Experimental results

By experiment, one obtains for Cr (dilute 57Co/57Fe impurity in host, against iron metal at room temperature, for Fe) an isomer shift of -0.152 mm/s.

By experiment, one obtains for CoFeF5(H2O)2 (Fe3+ site, relative to metallic iron at RT, for Fe, 80 K) an isomer shift of 0.57 mm/s.

By experiment, one obtains for ZnO (against MgO(Ga) source at 4.2 K, for Zn, 4.2 K) an isomer shift of -0.021 mm/s.

By experiment, one obtains for FeN0.098 (Fm-3m, austenite, vs alpha-Fe at room temperature; Fe with two N neighbours (random-model fit), for Fe) an isomer shift of 0.2 mm/s.

By experiment, one obtains for Fe0.33V2O5 (against Fe metal, for Fe, 78 K) an isomer shift of 0.329 mm/s.

Measurements on Fe4(Fe(CN)6)3 (insoluble Prussian blue, high-spin Fe3+ site, relative to Fe metal, for Fe, 1.6 K) yield an isomer shift of 0.57 mm/s.

By experiment, one obtains for EuOCl (against Eu2O3, for Eu, 298 K) an isomer shift of -0.43 mm/s.

By experiment, one obtains for SbCl5 (polycrystal, relative to SnO2 source; frozen liquid, for Sb, 78 K) an isomer shift of -3.12 mm/s.

Measurements on Fe2O3 (Ia-3, film, β, bixbyite, relative to iron metal, b site, for Fe, 295 K) yield an isomer shift of 0.331 mm/s.

Measurements on EuTe (151Eu, Eu2+, against Eu2O3, for Eu, 80 K) yield an isomer shift of -12.71 mm/s.

By experiment, one obtains for Dy (relative to Dy2O3, measured above 4.2 K, for Dy) an isomer shift of 1.9 mm/s.

Measurements on Gd2Fe14B (4g site, center shift against 155Eu in Pd source, for Gd, 120 K) yield an isomer shift of 0.205 mm/s.